Values from experiment

As measured, NaI (298 K) is found to have a standard entropy of 98.49 J/(mol K).
As measured, UO2SO4(H2O)2.5 (298.15 K) is found to have a standard entropy of 246.05 J/(mol K).
Fe3C (Pnma, cementite, 298 K) was studied experimentally, and its standard entropy equals 104.4 J/(mol K).
SiC (cubic, beta, 298.15 K) was studied experimentally, and its standard entropy equals 16.61 J/(mol K).
CaSiO3 (pseudowollastonite, 298.15 K) was studied experimentally, and its standard entropy equals 87.446 J/(mol K).
TaSi2 (298 K) was studied experimentally, and its standard entropy equals 75.27 J/(mol K).
Na2CO3 was studied experimentally, and its standard entropy equals 139 J/(mol K).
As measured, Cu2O (Pn-3m, cuprite, 298 K) is found to have a standard entropy of 92.36 J/(mol K).
Pb (fcc, 298 K) was studied experimentally, and its standard entropy equals 64.8 J/(mol K).
Cu (fcc, 298 K) was studied experimentally, and its standard entropy equals 33.2 J/(mol K).
As measured, KHF2 (tetragonal, 298 K) is found to have a standard entropy of 104.2 J/(mol K).
CdSO4 (298 K) was studied experimentally, and its standard entropy equals 123 J/(mol K).